Q: What elastic constant C44 has been measured for C (Fd-3m, diamond, isotopically pure 12C (13C fraction 0.0))?
A: 578.3 GPa.

Task: give the experimental result for Zn (298 K).
Answer: elastic constant C44 38 GPa

Task: give the experimental result for W (Im-3m, bcc, 298 K).
Answer: elastic constant C44 151 GPa

Task: give the experimental result for Fe (200 K).
Answer: elastic constant C44 119.7 GPa

Q: What elastic constant C44 has been measured for Ge?
A: 68.16 GPa.

Q: What elastic constant C44 has been measured for Li2B4O7 (298 K)?
A: 57.5 GPa.

Task: give the experimental result for NaCl (Fm-3m, rock-salt, 298 K).
Answer: elastic constant C44 13 GPa

Q: What elastic constant C44 has been measured for TiB2?
A: 250 GPa.

Q: What elastic constant C44 has been measured for Cu3Au (fcc, 298 K)?
A: 66.3 GPa.

Q: What elastic constant C44 has been measured for Ca10(PO4)6(OH)2 (hydroxyapatite, 298 K)?
A: 36.2 GPa.

Task: give the experimental result for Ti0.7163Cr0.2837 (bcc, brine quenched).
Answer: elastic constant C44 47.7 GPa

Q: What elastic constant C44 has been measured for CsBr (Pm-3m, CsCl type)?
A: 7.2 GPa.

Task: give the experimental result for SiO2 (amorphous, fused silica).
Answer: elastic constant C44 31 GPa

Q: What elastic constant C44 has been measured for ZnS (F-43m, sphalerite, 298 K)?
A: 46.13 GPa.

Task: give the experimental result for PbTe.
Answer: elastic constant C44 13.2 GPa

Q: What elastic constant C44 has been measured for Ni (298 K)?
A: 118.5 GPa.

Task: give the experimental result for Ag (cubic, adiabatic, 298 K).
Answer: elastic constant C44 45.5 GPa

Task: give the experimental result for Ag0.9647Zn0.0353 (298 K).
Answer: elastic constant C44 46.1 GPa

Task: give the experimental result for Al2SiO4F2 (topaz).
Answer: elastic constant C44 108 GPa

Task: give the experimental result for EuS (Fm-3m, cubic, 77 K).
Answer: elastic constant C44 27.3 GPa

Q: What elastic constant C44 has been measured for Ca2.79Fe1.54Mg0.09Al0.59Si3O12 (garnet, 298 K)?
A: 87.9 GPa.

Q: What elastic constant C44 has been measured for GaAs (F-43m, zincblende)?
A: 59.6 GPa.

Q: What elastic constant C44 has been measured for BaF2?
A: 23.54 GPa.

Task: give the experimental result for W.
Answer: elastic constant C44 151.5 GPa